## C (Fd-3m, diamond, calorimetric)
Measured results
Debye temperature: 1800 K

## Ba (bcc, low-temperature value)
Measured results
Debye temperature: 110 K

## Mo (Debye fit where cv is half the Dulong-Petit value, calorimetric)
Measured results
Debye temperature: 380 K

## CdO (Fm-3m, NaCl structure, neutral-atom scattering factors, diffraction)
Measured results
Debye temperature: 255 K

## Ar (solid, low-temperature value)
Measured results
Debye temperature: 92 K

## Ba8Cu5Si18Ge23 (type-I clathrate, diffraction)
Measured results
Debye temperature: 310 K

## Mg3Si2O5(OH)4 (serpentine, elastic)
Measured results
Debye temperature: 540 K

## Zn
Measured results
Debye temperature: 250 K

## Na
Measured results
Debye temperature: 160 K

## Zn (best fit of Debye curve to heat capacity over the range, calorimetric, 33 to 673 K)
Measured results
Debye temperature: 235 K

## CuGaTe2 (I-42d, chalcopyrite)
Measured results
Debye temperature: 182 K

## Si (from elastic constants, T to 0 K, elastic)
Measured results
Debye temperature: 649 K

## RbBr (approximate high-temperature limit, calorimetric)
Measured results
Debye temperature: 140 K

## ZnSnAs2 (from lattice thermal conductivity and specific heat near 4 K)
Measured results
Debye temperature: 271 K

## Ni (limit as T approaches 0 K)
Measured results
Debye temperature: 450 K

## H2 (P63/mmc, hcp, pure para-H2, near zero pressure, calorimetric, 4.2 K)
Measured results
Debye temperature: 122 K

## Ag (Debye fit near T/theta = 0.3, calorimetric)
Measured results
Debye temperature: 220 K

## RbBr (Fm-3m, NaCl type)
Measured results
Debye temperature: 135 K

## Sn (295 K)
Measured results
Debye temperature: 160 K

## C (graphite, at T about half the Debye temperature, calorimetric)
Measured results
Debye temperature: 760 K

## Tl (Debye fit near T = 0.3 theta, calorimetric)
Measured results
Debye temperature: 78.5 K

## Ti (calorimetric)
Measured results
Debye temperature: 425 K

## As (mostly from very low temperature heat capacity, calorimetric)
Measured results
Debye temperature: 282 K

## Ba8Ag6Ge40 (powder, diffraction)
Measured results
Debye temperature: 231 K

## Er
Measured results
Debye temperature: 163 K

## NaCl (from Debye-Waller factor, diffraction, 290 K)
Measured results
Debye temperature: 292 K

## Nd (from heat capacity at T near half the Debye temperature, calorimetric)
Measured results
Debye temperature: 150 K

## KBr (fitted to room-temperature data, calorimetric, 298 K)
Measured results
Debye temperature: 177 K

## In (295 K)
Measured results
Debye temperature: 110 K

## Li (from data between half the Debye temperature and the Debye temperature, calorimetric)
Measured results
Debye temperature: 430 K

## VO1.998 (from Cp at 50-100 K using Debye function tables, calorimetric, 50 to 100 K)
Measured results
Debye temperature: 780 K

## La (approximate, calorimetric, 293 K)
Measured results
Debye temperature: 130 K